Values from experiment

- Fe0.70Mn0.25Al0.05 (Fm-3m, powder, fcc, disordered alloy): magnetic order (measured) antiferromagnetic
- MnF2 (tetragonal): magnetic order (measured) antiferromagnetic